BeO (ceramic, sintered) was studied experimentally, and its density equals 3.03 g/cm³.

As measured, TiH2 (Fm-3m, fluorite) is found to have a density of 3.752 g/cm³.